Experimental results

- H2O (ice I, to ice III, 248.15 K): transition pressure (measured) 0.2098 GPa
- Ti (P63/mmc, hcp α, to hexagonal ω, 300 K): transition pressure (measured) 5 GPa
- H2O (ice I, to ice III, 238.15 K): transition pressure (measured) 0.2125 GPa
- Sc (P63/mmc, hcp, to tetragonal Sc III, approximate, sluggish, on compression, 298 K): transition pressure (measured) 20 GPa